Task: give the experimental result for SiO2 (alpha quartz, 298.15 K).
Answer: formation enthalpy -910.7 kJ/mol

Task: give the experimental result for Eu2O3 (monoclinic, 298 K).
Answer: formation enthalpy -1648.5 kJ/mol

Q: What formation enthalpy has been measured for Ca3Al2Si3O12 (grossularite, 298 K)?
A: -6646 kJ/mol.

Q: What formation enthalpy has been measured for U3O8 (298 K)?
A: -3575.9 kJ/mol.

Q: What formation enthalpy has been measured for FeO (298 K)?
A: -271.9 kJ/mol.

Task: give the experimental result for WO2.96 (298 K).
Answer: formation enthalpy -838.59 kJ/mol

Q: What formation enthalpy has been measured for Ca5Si6O17(H2O)5.5 (298 K)?
A: -10696 kJ/mol.

Task: give the experimental result for CaH2 (standard heat of formation, 298 K).
Answer: formation enthalpy -186 kJ/mol

Task: give the experimental result for H3PO2.
Answer: formation enthalpy -605 kJ/mol

Task: give the experimental result for CdSb (298 K).
Answer: formation enthalpy -15.1 kJ/mol

Q: What formation enthalpy has been measured for PbTe (Fm-3m, altaite, 298.15 K)?
A: -70.8 kJ/mol.

Task: give the experimental result for Al2SiO5 (andalusite, 298.15 K).
Answer: formation enthalpy -2589.9 kJ/mol

Task: give the experimental result for CaO2 (298 K).
Answer: formation enthalpy -654.82 kJ/mol

Task: give the experimental result for MnSO4(H2O)4 (298.15 K).
Answer: formation enthalpy -2257 kJ/mol

Task: give the experimental result for Na3PO4 (tetragonal, 298 K).
Answer: formation enthalpy -1917 kJ/mol

Q: What formation enthalpy has been measured for BiCl3 (298 K)?
A: -379.1 kJ/mol.